{"formula": "Na0.1K8.6Ba0.04Al9.3Si26.8O72(H2O)19.6 (C2/m, K-heulandite, from X-ray cell)", "source": "lab-measured", "density [g/cm³]": 2.221}
{"formula": "Li (Im-3m, bcc, 273 K)", "source": "lab-measured", "density [g/cm³]": 0.54}
{"formula": "PbZnFe(AsO4)2(H2O) (tsumcorite)", "source": "lab-measured", "density [g/cm³]": 5.2}
{"formula": "Fe3Al2(SiO4)3 (almandite)", "source": "lab-measured", "density [g/cm³]": 4.25}
{"formula": "Ca2MgSi2O7 (tetragonal)", "source": "lab-measured", "density [g/cm³]": 2.94}
{"formula": "Sm4Si3O12", "source": "lab-measured", "density [g/cm³]": 5.77}
{"formula": "La2CuO4 (annealed in N2)", "source": "lab-measured", "density [g/cm³]": 7.03}
{"formula": "MgNB9 (trigonal, X-ray density from lattice parameters)", "source": "lab-measured", "density [g/cm³]": 2.57}
{"formula": "As2Se3 (amorphous, 298 K)", "source": "lab-measured", "density [g/cm³]": 4.58}
{"formula": "Hg2SnSe4 (I-4, thiogallate (defect chalcopyrite), directly measured density)", "source": "lab-measured", "density [g/cm³]": 7.03}
{"formula": "Dy1.2Fe4Si9.8 (X-ray density, 768 K)", "source": "lab-measured", "density [g/cm³]": 5.46}
{"formula": "MgNb2O6 (Pbcn, columbite)", "source": "lab-measured", "density [g/cm³]": 5.04}
{"formula": "B4C", "source": "lab-measured", "density [g/cm³]": 2.54}
{"formula": "KMg2B11O19(H2O)9 (kaliborite)", "source": "lab-measured", "density [g/cm³]": 2.127}
{"formula": "Mg(NH4)2(SO4)2(H2O)6 (boussingaultite, given as specific gravity)", "source": "lab-measured", "density [g/cm³]": 1.72}
{"formula": "Y2WO6 (P212121, ε (high-temperature form))", "source": "lab-measured", "density [g/cm³]": 6.38}
{"formula": "CoPtI6(H2O)9", "source": "lab-measured", "density [g/cm³]": 3.618}
{"formula": "CaFe3(SiO4)2(OH) (ilvaite)", "source": "lab-measured", "density [g/cm³]": 4.01}
{"formula": "RuO2", "source": "lab-measured", "density [g/cm³]": 7.05}
{"formula": "Ag2HgS2 (P21/c, imiterite, calculated from cell)", "source": "lab-measured", "density [g/cm³]": 7.846}
{"formula": "PmBr3 (298 K)", "source": "lab-measured", "density [g/cm³]": 5.4}
{"formula": "Cs2GeF6 (298 K)", "source": "lab-measured", "density [g/cm³]": 4.1}
{"formula": "CuAgSe (eucairite, calculated from X-ray cell)", "source": "lab-measured", "density [g/cm³]": 7.91}
{"formula": "BiSeBr (Pnma, 298 K)", "source": "lab-measured", "density [g/cm³]": 6.94}
{"formula": "Mg(NO3)2 (cubic, 298 K)", "source": "lab-measured", "density [g/cm³]": 2.3}
{"formula": "RbBH4 (fcc)", "source": "lab-measured", "density [g/cm³]": 1.919}
{"formula": "CdSiO3", "source": "lab-measured", "density [g/cm³]": 4.93}
{"formula": "FeAl(PO4)(OH)2(H2O) (Aea2, childrenite, calculated from cell)", "source": "lab-measured", "density [g/cm³]": 3.15}
{"formula": "Sn4SI6 (monoclinic, directly measured density)", "source": "lab-measured", "density [g/cm³]": 5.31}
{"formula": "Ca3(SiO3OH)2(H2O)2 (Cc, afwillite)", "source": "lab-measured", "density [g/cm³]": 2.63}
{"formula": "CdFe2O4 (Fd-3m, ceramic, cubic spinel, 298 K)", "source": "lab-measured", "density [g/cm³]": 5.898}
{"formula": "Co (initial density of shock-wave sample)", "source": "lab-measured", "density [g/cm³]": 8.82}